According to lab measurements, NaAlSi2O6 (jadeite, specific gravity of natural mineral) has a density of 3.2 g/cm³.

In the laboratory, Ca2B(OH)4(AsO4) (I-4, cahnite) shows a density of 3.06 g/cm³.

According to lab measurements, CuO (C2/c, tenorite, calculated from unit cell) has a density of 6.51 g/cm³.

According to lab measurements, Pb (commercial purity, chemical lead, 298 K) has a density of 11.34 g/cm³.

In the laboratory, WN2 (R-3m, δ_R^V, calculated from lattice constants, approximate composition) shows a density of 9 g/cm³.

According to lab measurements, BaSO4 (288 K) has a density of 4.5 g/cm³.

In the laboratory, B6.5C (R-3m, B4C type, rhombohedral) shows a density of 2.461 g/cm³.

According to lab measurements, SiO2 (amorphous, film, thermal oxide grown in pure oxygen) has a density of 2.27 g/cm³.

According to lab measurements, K3ZrF7 (cubic) has a density of 3.123 g/cm³.

According to lab measurements, CsCdDyTe3 (orthorhombic, calculated from X-ray cell) has a density of 5.956 g/cm³.

According to lab measurements, SiO2 (low-tridymite, 298 K) has a density of 2.26 g/cm³.

According to lab measurements, NaCa2Al5Si5O20(H2O)6 (thomsonite) has a density of 2.34 g/cm³.

According to lab measurements, GdCl3(H2O)6 has a density of 2.468 g/cm³.

In the laboratory, TlBr (Pm-3m, CsCl type) shows a density of 7.56 g/cm³.

In the laboratory, Mg3Si2O5(OH)4 (chrysotile, natural fibre block, outgassed) shows a density of 2.55 g/cm³.

In the laboratory, La55Al25Cu10Ni5Co5 (amorphous, bulk metallic glass) shows a density of 6 g/cm³.

According to lab measurements, PdBr2 (289 K) has a density of 5.173 g/cm³.

In the laboratory, Ge (293 K) shows a density of 5.361 g/cm³.

In the laboratory, BiOCl (amorphous, 288 K) shows a density of 7.72 g/cm³.

In the laboratory, Fe2O3 (R-3c, hematite, full crystal density) shows a density of 5.283 g/cm³.

In the laboratory, KZn4Ga5S12 (hexagonal axes, rhombohedral, calculated from X-ray cell) shows a density of 3.644 g/cm³.

In the laboratory, KAl3Si3O10(OH)2 shows a density of 2.78 g/cm³.

According to lab measurements, NiSe1.07 (NiAs type, 293 K) has a density of 7.214 g/cm³.

According to lab measurements, Zn4Si2O7(OH)2(H2O) (Imm2, hemimorphite, 298 K) has a density of 3.482 g/cm³.

In the laboratory, Ti2O3 (R-3c, α-Al2O3 type, X-ray density, 300 K) shows a density of 4.578 g/cm³.

According to lab measurements, Ce (298 K) has a density of 6.637 g/cm³.

According to lab measurements, Fe2O3 has a density of 5.26 g/cm³.

According to lab measurements, Zr2Si (tetragonal) has a density of 6 g/cm³.

In the laboratory, Sb (printed as specific gravity) shows a density of 6.71 g/cm³.

According to lab measurements, BaF2 (Fm-3m, fluorite, from X-ray cell) has a density of 4.894 g/cm³.

In the laboratory, AlB12 (298 K) shows a density of 2.55 g/cm³.

According to lab measurements, KAl3Si3O10(OH)2 (muscovite) has a density of 2.76 g/cm³.